Measured properties

Experiments find that CdS (at 1 atm S2 pressure, varies as p(S2)^(1/2), for S) has a diffusion prefactor D0 of 0.011 cm²/s. Experiment gives TiN (Fm-3m, polycrystal, rock-salt, chemical diffusion, for N, 1623 to 1973 K) a diffusion prefactor D0 of 20 cm²/s.